Fe(ClO4)2(H2O)6 (for Fe, 298 K) was studied experimentally, and its quadrupole splitting equals 1.34 mm/s.
Sr(Sn(OH)3)2(H2O)2 (for Sn) was studied experimentally, and its quadrupole splitting equals 2 mm/s.
As measured, YFe0.5Cr0.5O3 (powder, orthorhombic perovskite, paramagnetic doublet, 62% area, Cr-rich environments, for Fe, 300 K) is found to have a quadrupole splitting of 0.28 mm/s.
CaTi0.33Fe0.67O2.67 (octahedral site, for Fe, 345 K) was studied experimentally, and its quadrupole splitting equals 0.69 mm/s.
Cs3Fe(CN)6 (for Fe) was studied experimentally, and its quadrupole splitting equals 0.5 mm/s.
As measured, SrFe6Cr6O19 (12k site, paramagnetic, for Fe, 489 K) is found to have a quadrupole splitting of 0.77 mm/s.
FeO(OH) (Pnma, goethite, magnetically ordered state, typical value, for Fe) was studied experimentally, and its quadrupole splitting equals 0.25 mm/s.
As measured, Fe5C2 (χ, site with intermediate field, for Fe, 298 K) is found to have a quadrupole splitting of 0.1 mm/s.
As measured, Fe2TiO5 (pseudobrookite, octahedral Fe3+, 46% component, for Fe, 298 K) is found to have a quadrupole splitting of 0.9 mm/s.
As measured, FeSO4(H2O)4 (for Fe) is found to have a quadrupole splitting of 3.17 mm/s.
As measured, BaSnF4 (polycrystal, Sn(II) doublet, wet preparation, for Sn, 298 K) is found to have a quadrupole splitting of 1.53 mm/s.
Yb2O3 (66.74 keV resonance of 171Yb, for Yb) was studied experimentally, and its quadrupole splitting equals 10.7 mm/s.
As measured, ErFeO3 (Pnma, powder, orthorhombic perovskite, magnetically ordered state, from sextet, for Fe, 77 K) is found to have a quadrupole splitting of 0.011 mm/s.
As measured, YSr2Cu2.78Fe0.01(PO4)0.21O7 (Pmmm, polycrystal, species B, fivefold pyramidal Cu(1) site, for Fe, 298 K) is found to have a quadrupole splitting of 1.02 mm/s.
Sn2Fe(CN)6 (for Sn, 120 K) was studied experimentally, and its quadrupole splitting equals 1.37 mm/s.
As measured, Fe2F5(H2O)2 (Fe2+ site, for Fe, 80 K) is found to have a quadrupole splitting of 3.31 mm/s.
Fe9O3(Si6O17)(OH)5 (P21/c, deerite, Fe2+, outer doublet; natural sample, minor Mg, Al, for Fe, 335 K) was studied experimentally, and its quadrupole splitting equals 2.78 mm/s.
As measured, FeTiO3 (R-3, ilmenite, ilmenite component in lunar rock, for Fe, 295 K) is found to have a quadrupole splitting of 0.71 mm/s.
TeBr4 (at liquid nitrogen temperature, for Te) was studied experimentally, and its quadrupole splitting equals 5 mm/s.
As measured, Na2TeO3 (for Te, 82 K) is found to have a quadrupole splitting of 6.6 mm/s.
As measured, Li2FeS2 (iron site 2, 23% intensity, for Fe) is found to have a quadrupole splitting of 1.61 mm/s.
Te (for Te, 4.2 K) was studied experimentally, and its quadrupole splitting equals 7.8 mm/s.
As measured, Mg0.676Fe0.521Al1.773Ti0.018O4 (Fd-3m, spinel, Fe3+, larger-area doublet, for Fe, 220 K) is found to have a quadrupole splitting of 0.9 mm/s.
As measured, CaLaBa(Cu0.97Fe0.03)3O7 (P4/mmm, polycrystal, tetragonal, species G, fresh sample, for Fe, 298 K) is found to have a quadrupole splitting of 0.62 mm/s.
As measured, FeS2 (pyrite, mineral in coal sample, for Fe, 298 K) is found to have a quadrupole splitting of 0.55 mm/s.
As measured, FeCO3 (R-3c, siderite, for Fe, 300 K) is found to have a quadrupole splitting of 1.8 mm/s.
FeZn7 (δ1k, for Fe) was studied experimentally, and its quadrupole splitting equals 0.44 mm/s.
Fe1.56Al0.44(SO4)3 (powder, mikasaite, natural mineral, for Fe, 77 K) was studied experimentally, and its quadrupole splitting equals 0.36 mm/s.
NpCl4 (for Np, 4.2 K) was studied experimentally, and its quadrupole splitting equals 4.2 mm/s.
Fe2O3 (hematite, magnetic sextet, printed negative; natural hematite in thermally altered shale, for Fe, 298 K) was studied experimentally, and its quadrupole splitting equals 0.21 mm/s.
As measured, Mg0.676Fe0.521Al1.773Ti0.018O4 (Fd-3m, spinel, Fe3+, larger-area doublet, for Fe, 150 K) is found to have a quadrupole splitting of 0.91 mm/s.
Fe2O3 (R-3c, hematite, magnetically split spectrum, for Fe, 298 K) was studied experimentally, and its quadrupole splitting equals 0.24 mm/s.